Values from experiment

| compound | Poisson's ratio, experimental |
|---|---|
| W (bcc, 298 K) | 0.3 |
| Ti (P63/mmc, polycrystal, α (hcp), 298 K) | 0.34 |